S (β, monoclinic, natural melting point) | measured | melting point 115 °C
Al2S3 (P63mc, hexagonal) | measured | melting point 1100 °C
Cu(NO3)2(H2O)6 | measured | melting point 26 °C
Na(NH4)H(PO4)(H2O)4 (stercorite) | measured | melting point 79 °C